Experimental results

InSb (n-type, approximate, very sensitive to etch, with Ag, 77 K) was studied experimentally, and its Schottky barrier for electrons equals 0.08 eV.

As measured, CdS (vacuum-cleaved surface, with Ag, 298 K) is found to have a Schottky barrier for electrons of 0.58 eV.

As measured, Si ((100) face, n-type, with Pd2Si) is found to have a Schottky barrier for electrons of 0.735 eV.

Si ((111) face, thin interfacial oxide, Pt electrodeposited in accumulation at -0.6 V (SCE), with Pt) was studied experimentally, and its Schottky barrier for electrons equals 0.755 eV.

GaP (n-type, with Cr, 300 K) was studied experimentally, and its Schottky barrier for electrons equals 1.18 eV.

As measured, PbO (with Ag, 300 K) is found to have a Schottky barrier for electrons of 0.95 eV.

As measured, Si ((001) face, n-type, laterally homogeneous barrier, extrapolated from effective barrier height versus ideality factor, with Au) is found to have a Schottky barrier for electrons of 0.83 eV.

As measured, Si ((100) face, n-type, with MoSi2) is found to have a Schottky barrier for electrons of 0.69 eV.

As measured, GaAs (n-type, typical value, with Cu) is found to have a Schottky barrier for electrons of 0.8 eV.

GaP (n-type, chemically etched surface, with Au, 300 K) was studied experimentally, and its Schottky barrier for electrons equals 1.34 eV.

Al0.09Ga0.91N (film, Ni/Au contact, annealed at 600 C for 3 min in Ar, apparent zero-bias barrier, non-ideal diode, with Ni) was studied experimentally, and its Schottky barrier for electrons equals 1.029 eV.

As measured, Si (n-type, highest reported value, with Ir2Si3) is found to have a Schottky barrier for electrons of 0.85 eV.